- LiTaO3 (stoichiometric): ferroelectric Curie temperature (experimental) 690 °C
- PbTiO3 (P4mm, tetragonal perovskite, first-order transition to cubic): ferroelectric Curie temperature (experimental) 493 °C
- Pb0.92La0.08Zr0.4Ti0.6O3 (ceramic): ferroelectric Curie temperature (experimental) 245 °C
- BiFeO3 (approximate): ferroelectric Curie temperature (experimental) 800 °C
- Pb0.952Ba0.024Sr0.024(Sc0.08Mg0.0567Ni0.0567Nb0.3066Zr0.13Ti0.37)O3 (perovskite, morphotropic phase boundary composition): ferroelectric Curie temperature (experimental) 153 °C
- Sr0.75Ba0.25Nb2O6 (P4bm, tetragonal tungsten bronze): ferroelectric Curie temperature (experimental) 56 °C
- GeTe: ferroelectric Curie temperature (experimental) 400 °C
- K0.475Na0.475Li0.05NbO3: ferroelectric Curie temperature (experimental) 426 °C
- Nd2Ti2O7 (ceramic): ferroelectric Curie temperature (experimental) 1482 °C